Values from experiment

In the laboratory, Nd (β) shows a melting point of 1297 K.
According to lab measurements, NaCl has a melting point of 1090 K.
According to lab measurements, Ca(NO3)2(H2O)4 has a melting point of 313 K.
In the laboratory, KNO3 shows a melting point of 607.4 K.